{"formula": "P (white, atomisation enthalpy at 298 K, 298 K)", "source": "measured", "cohesive energy [kcal/mol]": 75.18}